{"formula": "Cu2Cl(OH)3 (atacamite)", "source": "experimental", "density [g/cm³]": 3.8}
{"formula": "UB12 (Fm-3m, UB12 type, theoretical (X-ray) density)", "source": "experimental", "density [g/cm³]": 5.8}
{"formula": "Hg2(NO3)2(H2O)2 (given as specific gravity)", "source": "experimental", "density [g/cm³]": 4.8}
{"formula": "(PbO)3(H2O)", "source": "experimental", "density [g/cm³]": 7.6}